Laboratory data

formula	activation energy of diffusion (lab-measured) [kcal/mol]
Fe0.8Ni0.2 (γ, chemical interdiffusion, for Ni, 1273 to 1563 K)	76
Be (chemical diffusion, 0-0.2 at% Fe, for Fe, 1073 to 1373 K)	54
Ti (polycrystal, β, low-energy term of two-exponential fit, for Mo, 1173 to 1923 K)	36.9
NaCl (below 550 C, lower branch, impurity or frozen-in defects, for Na)	17.7
Co0.806Ni0.194 (polycrystal, contains 0.1-0.2% Mg, for Co, 1433 to 1683 K)	65.9
Fe (Im-3m, polycrystal, α, for Co, 911 to 1041 K)	62.2
Fe (Fm-3m, polycrystal, γ, for Hf, 1383 to 1633 K)	97.3
Co0.049Ti0.951 (polycrystal, for Ti, 1076 to 1573 K)	38.3
Fe (Fm-3m, γ (fcc), 0.1 wt% C, for C)	37.9
Cu0.795Sn0.205 (polycrystal, δ, for Sn, 713 to 848 K)	49.7
Ag0.9858Sb0.0142 (for Ag, 823 to 1173 K)	42
U (α, chemical diffusion, for H, 663 to 903 K)	11.1